Values from experiment

compound, source, shear modulus [GPa]
"RbMnF3 (Pm-3m, cubic perovskite, Hill average of single-crystal elastic constants, 295 K)", lab-measured, 34.1